Experimental results

## Th0.081La0.919O1.5405 (ψ1 (25H), approximate composition, hexagonal cell)
Lab-measured results
unit cell: a = 3.95 Å, c = 77.38 Å

## Bi2O3 (simple cubic, stabilised by small amount of impurity)
Lab-measured results
unit cell: a = 5.5 Å

## LiMnO2 (powder, orthorhombic o-LiMnO2, a shortest axis; minor Li2MnO3 present)
Lab-measured results
unit cell: a = 2.82 Å, b = 5.73 Å, c = 4.6 Å

## Ba7Nb3.88Mo1.12O20.06 (P-3m1, powder, 7H polytype, hydrated, 298 K)
Lab-measured results
unit cell: a = 5.86 Å, c = 16.54 Å